Values from experiment

According to lab measurements, MnBi (P63/mmc, film, LTP, hexagonal, 40 nm c-axis textured film, traces of residual Bi, 350 K) has a saturation magnetisation of 0.591 T.

In the laboratory, Fe3O4 (spinel, 300 K) shows a saturation magnetisation of 0.599 T.

According to lab measurements, YFe10.5V1.5 (I4/mmm, ThMn12 type, 298 K) has a saturation magnetisation of 1.02 T.

In the laboratory, Y1.4Gd0.6Tm1.0Fe4.2Ga0.8O12 (Ia-3d, film, garnet, epitaxial on gadolinium gallium garnet, Ne-implanted) shows a saturation magnetisation of 0.0229 T.

According to lab measurements, DyFeO3 has a saturation magnetisation of 0.0128 T.

In the laboratory, Y3Fe3.75Sc0.25GaO12 (film) shows a saturation magnetisation of 0.04 T.

In the laboratory, Y2.53Gd0.47Ga1.05Fe3.95O12 shows a saturation magnetisation of 0.015 T.

In the laboratory, Y3Fe5O12 (Ia-3d, film, garnet, 4.2 K) shows a saturation magnetisation of 0.2463 T.

According to lab measurements, Ag5MnAl (298 K) has a saturation magnetisation of 0.088 T.

According to lab measurements, Ni0.771Fe0.229 has a saturation magnetisation of 1.05 T.

In the laboratory, Co85Nb12Zr3 (film, rf-sputtered film, 100 nm thick) shows a saturation magnetisation of 1.01 T.

In the laboratory, Fe (polycrystal, electrolytic iron strip, unannealed, 0.024% C) shows a saturation magnetisation of 2.162 T.

According to lab measurements, Y3In0.4Fe4.6O12 (garnet, 293 K) has a saturation magnetisation of 0.182 T.

According to lab measurements, Mn2Ga (I4/mmm, film, D0_22, on MgO (001), grown at 500 C, 300 K) has a saturation magnetisation of 0.452 T.

According to lab measurements, Gd0.6Yb0.7Y1.7Ga1Fe4O12 (Ia-3d, film, garnet, 4 um thick film) has a saturation magnetisation of 0.015 T.

According to lab measurements, Y1.29Ca0.75Sm0.4Lu0.56Fe4.25Ge0.75O12 (Ia-3d, film, garnet, epitaxial film, 1.01 um thick) has a saturation magnetisation of 0.0475 T.

In the laboratory, NiFe2O4 (spinel, 298 K) shows a saturation magnetisation of 0.339 T.

In the laboratory, CrO2 (298 K) shows a saturation magnetisation of 0.603 T.

According to lab measurements, Gd2.6Ce0.4Fe5O12 (Ia-3d, garnet) has a saturation magnetisation of 0.03 T.

In the laboratory, Ni0.744Fe0.214Cr0.042 (75.5Ni-20.7Fe-3.8Cr by weight, slowly cooled) shows a saturation magnetisation of 0.8 T.

In the laboratory, Ni shows a saturation magnetisation of 0.6551 T.

According to lab measurements, EuS (extrapolated to 0 K, 0 K) has a saturation magnetisation of 1.53 T.

In the laboratory, Fe6Co94 shows a saturation magnetisation of 1.83 T.

According to lab measurements, YbFeO3 (orthoferrite, weak net moment) has a saturation magnetisation of 0.0143 T.